Experimental results

formula & method & extinction coefficient \\
\hline
C (at 1000 nm, graphite, in the basal plane, 298 K) & experiment & 2 \\
Si (at 550 nm, 300 K) & experiment & 0.031 \\
Fe (at 1060 nm, 298 K) & experiment & 4.4 \\
Ge (at 630 nm, bulk sample) & experiment & 0.85 \\
Ag (at 500 nm, bulk sample, 298 K) & experiment & 2.9 \\
Si (at 13.5 nm) & experiment & 0.002 \\
MoSi2 (I4/mmm, at 1239.8 nm, C11b, in the basal plane) & experiment & 1.2 \\
Mo (at 563.5 nm) & experiment & 3.4 \\
Cu (at 1000 nm, bulk sample) & experiment & 6.9 \\
Au (at 1240 nm) & experiment & 8 \\
SiO2 (amorphous, at 10000 nm, vitreous silica) & experiment & 0.06 \\
Ni (at 632.8 nm) & experiment & 3.8 \\
InP (at 399.9 nm, 245 K) & experiment & 1.6 \\
TiO2 (film, at 515 nm) & experiment & 0.00055 \\
Au (at 632.8 nm) & experiment & 3.1 \\
SiO2 (amorphous, film, at 250 nm) & experiment & 0.0042 \\
W (at 1060 nm, 298 K) & experiment & 3.5 \\
Sb (at 431 nm, bulk metal) & experiment & 3.1 \\
ZnS (film, at 515 nm) & experiment & 0.00027 \\
Cr (at 11.3 nm) & experiment & 0.018 \\
PtSi (film, at 6199 nm, polycrystalline film) & experiment & 19 \\
Ni (at 10000 nm, 300 K) & experiment & 38 \\
Au (film, at 450 nm, vacuum-deposited thin film) & experiment & 1.9 \\
GaSb (at 633 nm) & experiment & 1.4 \\